[lab-measured] TiN (film, load 100 g): microindentation hardness = 2050 kgf/mm²
[lab-measured] CuGaTe2: microindentation hardness = 360 kgf/mm²
[lab-measured] ZnTe: microindentation hardness = 100 kgf/mm²
[lab-measured] TaC (load 30 g): microindentation hardness = 1599 kgf/mm²
[lab-measured] AgGaTe2 (I-42d, polycrystal, chalcopyrite): microindentation hardness = 180 kgf/mm²
[lab-measured] MoBe12: microindentation hardness = 950 kgf/mm²
[lab-measured] Zr0.5Nb0.5C (before irradiation): microindentation hardness = 1600 kgf/mm²
[lab-measured] TiSi2 (orthorhombic, approximate): microindentation hardness = 850 kgf/mm²
[lab-measured] ZrC (fcc, 50 gf load): microindentation hardness = 2700 kgf/mm²
[lab-measured] AgInSe2 (10 and 20 g loads): microindentation hardness = 127 kgf/mm²
[lab-measured] BaB6 (Pm-3m, CaB6 type): microindentation hardness = 3000 kgf/mm²
[lab-measured] UAl2 (60 g load): microindentation hardness = 614 kgf/mm²
[lab-measured] Fe (film, deposited at 400 C, 298 K): microindentation hardness = 120 kgf/mm²
[lab-measured] Zr0.92Gd0.16O2.08 (tetragonal, load 200 g, along [111]): microindentation hardness = 1350 kgf/mm²
[lab-measured] CoSb3 (2.4e+18 carriers per cm³, skutterudite, Ni-doped, n-type, 298 K): microindentation hardness = 390 kgf/mm²
[lab-measured] ZrO2 (film, evaporated thick deposit, deposited at 1400 C, 298 K): microindentation hardness = 1000 kgf/mm²
[lab-measured] TiN (cubic): microindentation hardness = 1800 kgf/mm²
[lab-measured] CoSi2 (cubic): microindentation hardness = 792 kgf/mm²
[lab-measured] CdTe: microindentation hardness = 60 kgf/mm²
[lab-measured] CeB6 (30 g load): microindentation hardness = 3140 kgf/mm²
[lab-measured] YbB12 (UB12 type, 30 g load): microindentation hardness = 3300 kgf/mm²
[lab-measured] Mo3Ge: microindentation hardness = 1145 kgf/mm²
[lab-measured] CoSi2: microindentation hardness = 810 kgf/mm²
[lab-measured] Cu2SnS3 (B3): microindentation hardness = 283 kgf/mm²